composition & method & unit cell \\
\hline
Gd2O3 (monoclinic) & experiment & a = 14.095 Å, b = 3.576 Å, c = 8.769 Å \\
EuSe (fcc) & experiment & a = 6.19 Å \\
KTa0.5Nb0.5O3 (film, tetragonal perovskite, epitaxial film on (001) MgO, 298 K) & experiment & a = 3.99 Å, b = 3.99 Å, c = 4.012 Å \\
CaMn6SiO12 (I41/acd, neltnerite) & experiment & a = 9.464 Å, c = 18.854 Å \\
KIO3 (pseudocubic perovskite-like, pseudocubic cell) & experiment & a = 8.92 Å \\
AlPO4(H2O)2 (variscite) & experiment & a = 9.87 Å, b = 9.57 Å, c = 8.52 Å \\
Ba10(PO4)6Cl2 (apatite) & experiment & c = 7.647 Å \\
Ti3O5 (high-temperature monoclinic (anosovite-like), 393 K) & experiment & a = 9.82 Å, b = 3.78 Å, c = 9.97 Å \\
NH4Br (rock salt) & experiment & a = 6.914 Å \\
NbC0.5 (orthorhombic) & experiment & a = 3.095 Å, b = 10.904 Å, c = 4.967 Å \\
Co3S4 (Fd-3m, D7_2) & experiment & a = 9.435 Å \\
TiZn2 & experiment & a = 5.074 Å, c = 8.227 Å \\